Reported measurements

[measured] Bi0.352Na0.176K0.176Ba0.176Sr0.12Ti0.88Mg0.04Nb0.08O3 (ceramic, relaxor ferroelectric): breakdown field = 310 kV/cm